Laboratory data

As measured, AgCl (mobility activation enthalpy, Ag2S-doped, for Ag) is found to have an interstitial migration energy of 3.46 kcal/mol. As measured, SrF2 (for F) is found to have an interstitial migration energy of 23 kcal/mol.